According to lab measurements, UAl2 has a melting point of 1893 K.
According to lab measurements, Tl (β) has a melting point of 573 K.
According to lab measurements, HI has a melting point of 222.2 K.
In the laboratory, Na2Ca2Si3O9 (congruent) shows a melting point of 1562 K.